Experiments find that SiC (P63mc, 6H, donor doping 1e17 cm-3) has a breakdown field of 2.4 MV/cm.
Experiment gives PbZr0.4Ti0.6O3 (film, 4 mol% Nb-doped, PLD film) a breakdown field of 1.9 MV/cm.
Experiments find that SiC (F-43m, 3C, 300 K) has a breakdown field of 1.2 MV/cm.
Experiments find that BaTiO3 (film, evaporated film, high dissipation factor) has a breakdown field of 0.2 MV/cm.